Laboratory data

SiO2 (amorphous, film, chemical vapour deposited, at 1 MHz) | experimental | static permittivity 3.54
CaCO3 (average over directions, 293 K) | experimental | static permittivity 8.2
Ta2O5 (amorphous, film, at 100 kHz, annealed at 500 C, on Pt-coated Si, 298 K) | experimental | static permittivity 29.2
Pb5Ge3O11 (constant strain (clamped), along c) | experimental | static permittivity 38.7
Ba21Nb16TiO63 (ceramic, microwave frequency) | experimental | static permittivity 42.7
Ca0.2Li0.4Nd0.4TiO3 (ceramic, microwave frequency) | experimental | static permittivity 110
KNbO3 (component paired with r42) | experimental | static permittivity 1000
Nb2O5 (M, uncertainty of 100, along needle axis) | experimental | static permittivity 200
KTaO3 (cubic, 450 K) | experimental | static permittivity 172.6
SnSe (orthorhombic) | experimental | static permittivity 45
Pb(Mg0.3333Nb0.6667)0.7Ti0.3O3 (poled, free (constant stress), along [001]) | experimental | static permittivity 5100
Sr(Y0.5Ta0.5)O3 (ceramic, perovskite, microwave frequency) | experimental | static permittivity 28